Measured properties

composition & method & density [g/cm³] \\
\hline
CaZn2As2 (P-3m1, CaAl2Si2 type, X-ray density) & experiment & 5.06 \\
TiO2 (given as specific gravity) & experiment & 4.24 \\